Task: give the experimental result for In (300 K).
Answer: heat capacity 27.4 J/(mol K)

Q: What heat capacity has been measured for BaB2O4 (β, 298 K)?
A: 109 J/(mol K).

Q: What heat capacity has been measured for MgO (Fm-3m, periclase, rock salt type)?
A: 38.78 J/(mol K).

Task: give the experimental result for Zn (293 K).
Answer: heat capacity 25.1 J/(mol K)

Q: What heat capacity has been measured for ZnS (standard and multispectral grades, 300 K)?
A: 45.8 J/(mol K).

Task: give the experimental result for Ag (mean over 0-100 C, 273 to 373 K).
Answer: heat capacity 25.2 J/(mol K)

Q: What heat capacity has been measured for Pt (mean over range, 290 to 373 K)?
A: 26.6 J/(mol K).

Task: give the experimental result for CsI.
Answer: heat capacity 52.2 J/(mol K)

Task: give the experimental result for Bi2O3 (P21/c, α, 298 K).
Answer: heat capacity 113.5 J/(mol K)

Q: What heat capacity has been measured for Cu (polycrystal, cast commercial copper, 99.95% min Cu+Ag)?
A: 24.5 J/(mol K).

Task: give the experimental result for CdCO3 (298 K).
Answer: heat capacity 82.4 J/(mol K)

Task: give the experimental result for ZnCl2 (298 K).
Answer: heat capacity 71.3 J/(mol K)

Q: What heat capacity has been measured for GaAs (F-43m, zincblende, 300 K)?
A: 50.6 J/(mol K).

Task: give the experimental result for CdSe (P63mc, wurtzite, 298 K).
Answer: heat capacity 49.6 J/(mol K)

Task: give the experimental result for CuFeO2 (298 K).
Answer: heat capacity 80 J/(mol K)

Q: What heat capacity has been measured for CdO (298 K)?
A: 43.6 J/(mol K).

Task: give the experimental result for Ag3AsO4 (298.15 K).
Answer: heat capacity 173.86 J/(mol K)

Task: give the experimental result for MnO (298 K).
Answer: heat capacity 44.1 J/(mol K)

Q: What heat capacity has been measured for SrI2(H2O)6 (298 K)?
A: 355.1 J/(mol K).

Q: What heat capacity has been measured for Rb2CO3 (298 K)?
A: 117.61 J/(mol K).

Task: give the experimental result for Rh (Fm-3m, A1, 298 K).
Answer: heat capacity 24.5 J/(mol K)

Q: What heat capacity has been measured for Ba(BrO3)2(H2O) (C2/c, 298 K)?
A: 221.3 J/(mol K).

Task: give the experimental result for Pb (approximate, at ordinary temperatures).
Answer: heat capacity 26.9 J/(mol K)

Q: What heat capacity has been measured for W (mean over 0 to 100 C, 273 to 373 K)?
A: 26.2 J/(mol K).